Values from experiment

- Al2O3 (ceramic, sintered, typical engineering grade): Young's modulus (experimental) 400 GPa
- Cu (microscale structure): Young's modulus (experimental) 120 GPa
- Zn (polycrystal, ordinary purity, annealed, 298 K): Young's modulus (experimental) 94.55 GPa
- Cu (quasi-isotropic, 298 K): Young's modulus (experimental) 121.69 GPa
- Al2O3 (whisker, along its axis, along <1120>, 298 K): Young's modulus (experimental) 420 GPa
- NiAl (Pm-3m, B2 (CsCl type)): Young's modulus (experimental) 190 GPa
- Ti (average engineering value): Young's modulus (experimental) 106 GPa
- W (Im-3m, bcc): Young's modulus (experimental) 420 GPa
- Zn (293 K): Young's modulus (experimental) 110 GPa
- SiO2 (polycrystal, trigonal, isotropic average from single-crystal data, 293 K): Young's modulus (experimental) 95 GPa
- Th0.977Ca0.023O1.977 (ceramic, ThO2 + 0.5 wt% CaO, sintered, 1173 K): Young's modulus (experimental) 207.1 GPa
- Au (film, 200 nm thick, DC sputtered): Young's modulus (experimental) 73 GPa
- Ta (bcc, approximate value): Young's modulus (experimental) 186 GPa
- Si3N4 (ceramic, hot-pressed, rough typical value): Young's modulus (experimental) 300 GPa
- Mo (Im-3m, bcc, 293 K): Young's modulus (experimental) 319 GPa
- Fe (Im-3m, bcc, along [111]): Young's modulus (experimental) 280 GPa
- Cu (commercial purity, typical value, 298 K): Young's modulus (experimental) 120 GPa
- Pd0.6Ag0.4 (polycrystal, annealed): Young's modulus (experimental) 154 GPa
- Al2O3 (ceramic, purity above 99.5 wt%): Young's modulus (experimental) 400 GPa
- ZrTe5 (orthorhombic, approximate value, flexural mode, 298 K): Young's modulus (experimental) 110 GPa
- Cu (oxygen-free wrought copper): Young's modulus (experimental) 110.3 GPa
- Cu60Zr40 (amorphous, metallic glass): Young's modulus (experimental) 76 GPa
- Re (293 K): Young's modulus (experimental) 466 GPa
- B4C (ceramic, hot pressed, minor secondary phases, porosity below 0.1%): Young's modulus (experimental) 459 GPa
- Th (quasi-isotropic, 298 K): Young's modulus (experimental) 69.83 GPa
- NiAl (polycrystal, 298 K): Young's modulus (experimental) 188 GPa
- Al2O3 (ceramic, >99% purity, sintered): Young's modulus (experimental) 360 GPa
- Al (99.5% commercial purity, 298 K): Young's modulus (experimental) 70 GPa
- KI: Young's modulus (experimental) 14 GPa
- Cu (polycrystal, annealed, 99.95% electrolytic tough pitch, 293 K): Young's modulus (experimental) 117 GPa
- Si3N4 (ceramic, sintered, density 3.0 g/cm3, not fully dense): Young's modulus (experimental) 230 GPa
- Si3N4 (ceramic, pressureless sintered): Young's modulus (experimental) 314 GPa